Measured properties

Researchers measured BiB3O6 (converse effect, axis 2 along monoclinic unique axis) and found that its piezoelectric coefficient d23 is -3.8 pC/N.